## InP
Measured results
breakdown field: 350 kV/cm